Some typical values of the energy gap are 0 eV for Ta₃Al and 3.5 eV for copper aluminum sulfide.